Values from experiment

composition	Young's modulus (experimental) [GPa]
Ru	421.4
Mo (polycrystal)	311
SiC (ceramic, commercial grade SA)	454.7
LaB6	400
MoS2 (suspended exfoliated flake about 8 nm thick, in the basal plane)	350
Y2O3 (ceramic, 298 K)	180
BN (ceramic, α, hot-pressed, along parallel to hot-pressing direction, 973 K)	10.59
Fe0.592Ni0.408	141.34
Sc2O3 (cubic, 1923 K)	186
Fe72.5Ga27.5 (Fm-3m, DO3, along [110])	64.65
Ge (along [100], 77 K)	104.2
Cu (polycrystal, oxygen-free copper, half-hard temper)	125